Reported measurements

- CuZn: elastic constant C11 (measured) 129 GPa
- TiC: elastic constant C11 (measured) 514.5 GPa
- KCl (Fm-3m, B1, adiabatic, 298 K): elastic constant C11 (measured) 40.5 GPa
- Ta (Im-3m, bcc, adiabatic, 300 K): elastic constant C11 (measured) 261 GPa
- Zr0.8Nb0.2 (Im-3m, bcc, 300 K): elastic constant C11 (measured) 116.4 GPa
- Fe2SiO4 (fayalite, 360 K): elastic constant C11 (measured) 266.9 GPa
- CsCl (Pm-3m, CsCl structure, adiabatic, 298 K): elastic constant C11 (measured) 36.4 GPa
- BaTiO3 (tetragonal, 296 K): elastic constant C11 (measured) 222 GPa
- Mg (P63/mmc, hcp): elastic constant C11 (measured) 63.48 GPa
- MgO (cubic, 298 K): elastic constant C11 (measured) 296 GPa
- W (Im-3m, bcc, adiabatic, 300 K): elastic constant C11 (measured) 523.27 GPa
- Al (Fm-3m, fcc, 298 K): elastic constant C11 (measured) 109 GPa